Reported measurements

- KCl (extrinsic, for K, 523 to 723 K): activation energy of ionic conduction (experimental) 96 kJ/mol
- Li3Zn0.5GeS4 (approximate value, for Li): activation energy of ionic conduction (experimental) 50 kJ/mol
- LiZr2P3O12 (polycrystal, R (NASICON type), for Li): activation energy of ionic conduction (experimental) 40 kJ/mol
- Li3.75Ge0.75V0.25O4 (polycrystal, for Li): activation energy of ionic conduction (experimental) 52 kJ/mol
- Li10(Ge0.5Sn0.5)P2S12 (LGPS type, for Li): activation energy of ionic conduction (experimental) 24 kJ/mol
- K0.95Na0.05AlSi3O8 (powder, adularia, cold-pressed powder, 10 kHz, ionic mechanism favoured but not proven, 673 to 1173 K): activation energy of ionic conduction (experimental) 79 kJ/mol
- NaAlSi3O8 (powder, high albite, cold-pressed powder, 10 kHz, made by dry heating, ionic mechanism favoured but not proven, 673 to 1173 K): activation energy of ionic conduction (experimental) 68 kJ/mol
- KCl (intrinsic, high-temperature region, for K, 773 to 998 K): activation energy of ionic conduction (experimental) 196 kJ/mol
- Li6Si2O7 (amorphous, 60Li2O-40SiO2 (mol%) glass, rapid melt quenched, for Li): activation energy of ionic conduction (experimental) 48 kJ/mol
- Na3.9Gd0.6P0.3Si2.7O9 (ceramic, N5-type (Na5YSi4O12 type), grain conductivity in glass-ceramic, for Na): activation energy of ionic conduction (experimental) 23 kJ/mol
- Ag2S (II, for Ag): activation energy of ionic conduction (experimental) 5.8 kJ/mol
- Na4.2Y0.6Te0.3Si2.7O9 (ceramic, Na5YSi4O12 type, grain part, glass-ceramic crystallized 1000 C 5 h, for Na): activation energy of ionic conduction (experimental) 20.5 kJ/mol
- K0.94Na0.06AlSi3O8 (powder, microcline, cold-pressed powder, 10 kHz, ionic mechanism favoured but not proven, 673 to 1173 K): activation energy of ionic conduction (experimental) 82 kJ/mol
- RbAg4I5 (low-temperature regime, before high-temperature crossover, for Ag): activation energy of ionic conduction (experimental) 9.8 kJ/mol
- Li10Si0.5Sn0.5P2S12 (Li10GeP2S12 type, for Li): activation energy of ionic conduction (experimental) 28 kJ/mol
- Li1.3Al0.3Ti1.7(PO4)3 (for Li): activation energy of ionic conduction (experimental) 34 kJ/mol